Values from experiment

[experimental] Ni52Mn12.5Fe12.5Ga23 (martensite, 250 K): magnetic order = ferromagnetic
[experimental] LuTiO3: magnetic order = ferromagnetic